Experimental results

Experiment gives KBr a transition pressure of 18 kbar.